Laboratory data

compound, source, activation energy of diffusion [kJ/mol]
"FeSi (P213, B20, for Fe, 1000 to 1500 K)", lab-measured, 431
"V (below 600 K, for H)", lab-measured, 4.36
"Cu (fcc, for Cu)", lab-measured, 206.3
"Cu3Sn (ε, tracer, bulk, for Cu)", lab-measured, 78.8
"W (bulk diffusion, for Th, 2400 K)", lab-measured, 503
"Ti (polycrystal, β, second term (Q2) of two-exponential fit, for Ta, 1187 to 1873 K)", lab-measured, 140.3
"Co0.7Ni0.3 (polycrystal, paramagnetic region, for Co, 1323 to 1523 K)", lab-measured, 280.5
"Fe (Fm-3m, γ, average of literature values, for H)", lab-measured, 47.2
"Ni (for Ag, 1297 to 1693 K)", lab-measured, 279.4
"Mg1.8Fe0.2SiO4 (olivine, interdiffusion, cation exchange with basalt, oxygen pressure 1e-9 MPa, for Fe, along c, 1493 to 1623 K)", lab-measured, 247
"Zr (P63/mmc, alpha, for C)", lab-measured, 152
"Ti0.957Fe0.043 (for Fe, 1123 to 1523 K)", lab-measured, 165.8
"CaMgSi2O6 (diopside, for O, along c, 973 to 1523 K)", lab-measured, 226
"Fe (Fm-3m, γ, extrapolated to zero carbon concentration, for C)", lab-measured, 147.81
TiO2 (for Ti), lab-measured, 250.9
"Fe (γ, approximate value, for Mn)", lab-measured, 277
"Mg2SiO4 (forsterite, for Fe, along a, 1398 to 1473 K)", lab-measured, 283
"Al (for Mo, 898 to 928 K)", lab-measured, 250
"Fe (γ, for C)", lab-measured, 157
"Cu (Fm-3m, fcc, tracer impurity, for Rh)", lab-measured, 242.8
"ZrSiO4 (I41/amd, zircon, natural crystals, average, post-high-temperature steps, for He)", lab-measured, 169
"Fe (α and δ, Fe + 0.1% Al, for O)", lab-measured, 98
"Cu0.99Si0.01 (interdiffusion, for Si, 973 to 1078 K)", lab-measured, 175
"Cu (polycrystal, for Pm, 993 to 1228 K)", lab-measured, 115